Measured properties

- CaCO3 (R-3c, calcite, along c, 273.2 K): thermal conductivity (measured) 0.055 W/(cm K)
- InSb (solid at melting point, 798 K): thermal conductivity (measured) 0.047 W/(cm K)
- ZrN (ceramic, hot-pressed, density 6.50 g/cm3, 955.4 K): thermal conductivity (measured) 0.18 W/(cm K)
- Ga2Se3 (lattice part, 298 K): thermal conductivity (measured) 0.005 W/(cm K)
- Ni0.3Zn0.7Fe2O4 (ceramic, large grained, density 5.1 g/cm3, in vacuum, 296 K): thermal conductivity (measured) 0.039 W/(cm K)
- Y3Fe5O12 (zero field, 0.63 mm2 cross-section, along [130], 2.2 K): thermal conductivity (measured) 0.011 W/(cm K)
- SrTiO3 (along [100], 140 K): thermal conductivity (measured) 0.17 W/(cm K)
- Ag: thermal conductivity (measured) 4.2 W/(cm K)
- Bi (rhombohedral, along c, 300 K): thermal conductivity (measured) 0.053 W/(cm K)
- Al2O3 (R-3c, ceramic, α, 99.9% pure, grain size 15-45 um, 673 K): thermal conductivity (measured) 0.13 W/(cm K)
- NaCl (lattice part, 77 K): thermal conductivity (measured) 0.27 W/(cm K)
- NaF (low-temperature peak value, highly purified crystal): thermal conductivity (measured) 240 W/(cm K)
- ZrC (293 K): thermal conductivity (measured) 0.29 W/(cm K)
- AlN (2H): thermal conductivity (measured) 2.9 W/(cm K)
- Na0.01Mn0.99Te (1200 K): thermal conductivity (measured) 0.013 W/(cm K)
- C (graphite, in the basal plane, 300 K): thermal conductivity (measured) 22 W/(cm K)
- Al (at 273 or 293 K): thermal conductivity (measured) 2.3 W/(cm K)
- TiN (ceramic, 88% dense, nitrogen-deficient, 473.2 K): thermal conductivity (measured) 0.25 W/(cm K)
- Al2O3 (ceramic, 99.5% alumina): thermal conductivity (measured) 0.19 W/(cm K)
- RbCl (Fm-3m, rocksalt, 298 K): thermal conductivity (measured) 0.028 W/(cm K)
- Cu (annealed, 293 K): thermal conductivity (measured) 3.9 W/(cm K)
- Cu (polycrystal, 99.90% pure, annealed wire): thermal conductivity (measured) 3.9 W/(cm K)
- Al2O3 (R-3c, corundum, approximate value): thermal conductivity (measured) 0.35 W/(cm K)
- CaO (ceramic, 91% dense (8.75% porosity), 833.2 K): thermal conductivity (measured) 0.081 W/(cm K)
- Fe (purity at least 99.9%, 80 K): thermal conductivity (measured) 1.7 W/(cm K)
- Al (film, 200 nm thick film): thermal conductivity (measured) 1.3 W/(cm K)
- Si (600 K): thermal conductivity (measured) 0.55 W/(cm K)
- Ge (n-type, low resistivity (0.00145 ohm cm), 973 K): thermal conductivity (measured) 0.2 W/(cm K)
- BN (hexagonal, CVD material, 1120 K): thermal conductivity (measured) 0.7 W/(cm K)
- AlSb (F-43m, zincblende, p-type, 100 K): thermal conductivity (measured) 1.8 W/(cm K)
- SrF2: thermal conductivity (measured) 0.1 W/(cm K)
- Er (provisional value, in the basal plane, 273.2 K): thermal conductivity (measured) 0.13 W/(cm K)